Measured properties

In the laboratory, NaTaO3 (perovskite, distorted perovskite, multiple cell) shows a unit cell of a = 7.76 Å, b = 7.76 Å, c = 7.76 Å.
In the laboratory, Fe8Ge3O18 shows a unit cell of a = 8.754 Å, b = 5.11 Å, c = 14.28 Å.
According to lab measurements, SmFe11TiC0.8 (I4/mmm, ThMn12 type) has a unit cell of a = 8.64 Å, c = 4.81 Å.
In the laboratory, Co2Al5 (P63/mmc, D8_11) shows a unit cell of a = 7.656 Å, c = 7.593 Å.